Values from experiment

As measured, Cu1.96S (metastable tetragonal (tP12)) is found to have a unit cell of a = 3.996 Å, c = 11.29 Å.
ZrRh3 (Pm-3m, Cu3Au-type, rhodium-rich limit of homogeneity range) was studied experimentally, and its unit cell equals a = 3.887 Å.
As measured, CoMn2O4 (spinel, face-centred spinel cell) is found to have a unit cell of a = 8.1 Å.
As measured, NpCr2Si2 (I4/mmm, ThCr2Si2 type) is found to have a unit cell of a = 3.863 Å.
As measured, Bi2Te3 (rhombohedral) is found to have a unit cell of a = 4.38 Å, c = 30.5 Å.
As measured, Be3Al2Si6O18 (P6/mcc, beryl, synthetic) is found to have a unit cell of a = 9.208 Å, c = 9.175 Å.
As measured, YbGaZnO4 (R-3m, (1,1)-type) is found to have a unit cell of a = 3.415 Å.
HfN (powder, cubic) was studied experimentally, and its unit cell equals a = 4.51 Å.